Reported measurements

Task: give the experimental result for HgI2 (at 589 nm, red form, along c).
Answer: refractive index 2.5

Task: give the experimental result for Ca (at 578 nm, in vacuum).
Answer: refractive index 0.29

Q: What refractive index has been measured for Y3Al5O12 (Ia-3d, at 800 nm, garnet, 300 K)?
A: 1.8.

Task: give the experimental result for CaCO3 (at 590 nm, listed for 560 and 590 nm, in the basal plane).
Answer: refractive index 1.7

Task: give the experimental result for KAl3Si3O10(OH)2 (at 589 nm, muscovite, least principal value, 298 K).
Answer: refractive index 1.6

Q: What refractive index has been measured for NaNO3 (at 589 nm, soda-niter, along c)?
A: 1.3.

Task: give the experimental result for KI (at 656 nm, relative to air, 293 K).
Answer: refractive index 1.7

Task: give the experimental result for CaTi2O4(OH)2 (at 589 nm, kassite, least principal value).
Answer: refractive index 1.9

Task: give the experimental result for Ca2B6O11(H2O)5 (at 589 nm, colemanite, middle principal value, 298 K).
Answer: refractive index 1.6

Q: What refractive index has been measured for NaCaB5O6(OH)6(H2O)5 (at 589 nm, ulexite, middle principal value)?
A: 1.5.

Task: give the experimental result for Ca5(PO4)3F (at 589 nm, apatite, along c).
Answer: refractive index 1.6

Q: What refractive index has been measured for Ho2O3 (at 589 nm, C-type)?
A: 2.

Task: give the experimental result for Y2(MoO4)3 (at 667 nm, tetragonal, along c).
Answer: refractive index 2

Q: What refractive index has been measured for Gd2(MoO4)3 (at 632.8 nm, along b)?
A: 1.8.

Task: give the experimental result for K2H(IO3)2Cl (at 1060 nm, along c, 298 K).
Answer: refractive index 1.7

Task: give the experimental result for BeAlSiO4(OH) (euclase, yellow light, greatest principal value).
Answer: refractive index 1.7

Q: What refractive index has been measured for FePO4(H2O)2 (at 589 nm, strengite, greatest principal value)?
A: 1.8.

Q: What refractive index has been measured for In2S3 (γ, As-doped, 300 K)?
A: 3.1.

Q: What refractive index has been measured for CdGeP2 (I-42d, at 800 nm, chalcopyrite, in the basal plane)?
A: 3.5.

Q: What refractive index has been measured for W (at 1000 nm)?
A: 3.

Task: give the experimental result for Si (near infrared).
Answer: refractive index 3.5

Task: give the experimental result for Be3Al2Si6O18 (at 589 nm, beryl, birefringent, single value).
Answer: refractive index 1.6

Q: What refractive index has been measured for LiB3O5 (at 589 nm, least principal value)?
A: 1.6.

Task: give the experimental result for Te (at 10000 nm, same value given for 7-20 um, along c).
Answer: refractive index 6